Measured properties

When GaAs (crystalline) is measured, the band gap is 1.4 eV. Researchers measured GaAs (intrinsic) and found that its band gap is 1.4 eV. When GaAs (F-43m, zincblende, direct, 77 K) is measured, the band gap is 1.5 eV. Researchers measured ZnTe and found that its band gap is 2.4 eV.